Experimental results

- Ge (with GaAs, 298 K): size of the valence band offset (lab-measured) 0.55 eV
- GaN ((0001) face, sputtered polycrystalline ZnO on GaN(0001), type II, with ZnO): size of the valence band offset (lab-measured) 0.53 eV
- AlN ((0001) face, with GaN): size of the valence band offset (lab-measured) 0.5 eV
- GaAs (film, (001) face, AlAs-GaAs(001) growth sequence, no interlayer, with AlAs, GaAs's edge is higher): size of the valence band offset (lab-measured) 0.42 eV
- SiC (with SiO2): size of the valence band offset (lab-measured) 2.9 eV
- GaAs (inferred from common Al2O3 conduction band reference, not a direct heterojunction, with Si, Si's edge is higher): size of the valence band offset (lab-measured) 0.2 eV
- InN (with GaN, along [0001]): size of the valence band offset (lab-measured) 0.59 eV
- CuInS2 (chalcopyrite, with CdS): size of the valence band offset (lab-measured) 0.6 eV
- GaP ((110) face, amorphous or crystalline Si on GaP(110), with Si): size of the valence band offset (lab-measured) 0.8 eV
- SnTe (film, thin Te layer at interface, p-type Si (100) substrate, with Si, SnTe's edge is higher, 80 to 180 K): size of the valence band offset (lab-measured) 0.1 eV
- GaAs (with SrTiO3, GaAs's edge is higher): size of the valence band offset (lab-measured) 2.5 eV
- Si ((001) face, 6 nm thick SiO2 film, with SiO2): size of the valence band offset (lab-measured) 5 eV
- ZnSe (with GaAs): size of the valence band offset (lab-measured) 0.96 eV
- ZnO (with CuGa0.2In0.8Se2, CuGa0.2In0.8Se2's edge is higher): size of the valence band offset (lab-measured) 2.3 eV
- AlN (film, AlN grown on GaN, approximate, with GaN, GaN's edge is higher): size of the valence band offset (lab-measured) 0.6 eV
- (Al0.35Ga0.65)2O3 (β, ALD Al2O3, type I, with Al2O3, (Al0.35Ga0.65)2O3's edge is higher): size of the valence band offset (lab-measured) 0.28 eV
- SiO2 (amorphous, film, (111) face, face is that of the Si substrate, with Si, Si's edge is higher): size of the valence band offset (lab-measured) 4.36 eV
- AlN (P63mc, wurtzite, corrected for strain-induced piezoelectric fields, with GaN, GaN's edge is higher): size of the valence band offset (lab-measured) 0.7 eV
- Si (disordered overlayer deposited at room temperature, same for both growth sequences, with Ge): size of the valence band offset (lab-measured) 0.17 eV